Experimental results

composition & method & density [g/cm³] \\
\hline
Cs2Zn(SO4)2(H2O)6 (293 K) & experiment & 2.8753 \\
MoPt (approximate) & experiment & 15.7 \\
SnO2 (P42/mnm, cassiterite, X-ray density from lattice constants) & experiment & 6.995 \\
Na(NH4)H(PO4)(H2O)4 (stercorite) & experiment & 1.62 \\
WOCl4 (I4, tetragonal) & experiment & 3.95 \\
LiHS (P42/mmc) & experiment & 1.38 \\
EuI2 (298 K) & experiment & 5.5 \\
Cs2Sn3S11 (monoclinic, calculated from X-ray cell) & experiment & 3.254 \\
Cd(OH)2 (Cm, powder, γ, monoclinic Im) & experiment & 4.908 \\
Pt (polycrystal, annealed) & experiment & 21.5 \\
Nb3Pt & experiment & 11.5 \\
CdSeO4(H2O)2 & experiment & 3.63 \\
Zr (P63/mmc, hcp, theoretical (X-ray) density, 298 K) & experiment & 6.505 \\
K3Nd(SO4)3 (297 K) & experiment & 3.215 \\
Yb2O3 (cubic, 293 K) & experiment & 9.175 \\
NaAl(SiO3)2 (jadeite, specific gravity of gem jade) & experiment & 3.34 \\